| compound | unit cell, measured |
|---|---|
| Ca5(PO4)3Cl (chlorapatite) | a = 9.634 Å, c = 6.783 Å |